Experimental results

compound & method & refractive index \\
\hline
SrSO4 (at 589 nm, orthorhombic, least principal value) & experiment & 1.6214 \\
MnF2 (at 632.8 nm, along c) & experiment & 1.506 \\
CuZn(CO3)(OH)2 (at 589 nm, rosasite, greatest principal value) & experiment & 1.811 \\
Cu2Cl(OH)3 (Pnma, at 589 nm, atacamite, least principal value) & experiment & 1.831 \\
PbS (at 2000 nm) & experiment & 4.05 \\
AlNH4(SO4)2(H2O)12 (at 589.6 nm, cubic) & experiment & 1.459 \\
K0.95Li0.05Ta0.31Nb0.69O3 (at 633 nm, tetragonal perovskite, poled along [001], in the basal plane, 298 K) & experiment & 2.279 \\
TiN0.4C0.6 (at 600 nm) & experiment & 2.05 \\
Ca4B8O15Cl2(H2O)22 (at 589 nm, hydrochlorborite, least principal value) & experiment & 1.5008 \\
Li4SiO4 (at 589 nm, greatest principal value) & experiment & 1.61 \\
K (at 2500 nm, bulk, measured behind KBr) & experiment & 0.35 \\
SiO2 (at 1014.06 nm, quartz, along c, 291 K) & experiment & 1.5436 \\
SrTiO3 (at 589 nm, synthetic crystal) & experiment & 2.41 \\
Al2O3 (at 4000 nm, sapphire, in the basal plane) & experiment & 1.677 \\
BeAlSiO4(OH) (at 589 nm, euclase, single listed value) & experiment & 1.66 \\
Al (at 633 nm) & experiment & 1.295 \\
ZnAl2O4 (Fd-3m, at 589 nm, spinel, mineral gahnite) & experiment & 1.79 \\
SiO2 (amorphous, at 589 nm, lechatelierite) & experiment & 1.4588 \\
CaTiO(SiO4) (at 589 nm, titanite, middle principal value) & experiment & 1.91 \\
Pt(NH3)2Cl4 (isomer with NH3 trans to NH3, greatest principal value) & experiment & 2.002 \\
Ca4B4(BO4)(SiO4)3(OH)3(H2O) (P21/c, at 589 nm, bakerite, greatest principal value) & experiment & 1.654 \\
TiO2 (I41/amd, at 589 nm, anatase, mean over optical directions) & experiment & 2.537 \\
MgCl2(H2O)6 (at 589 nm, bischofite, greatest principal value) & experiment & 1.528 \\
Y(NO3)3(H2O)4 (at 589 nm, greatest principal value) & experiment & 1.57 \\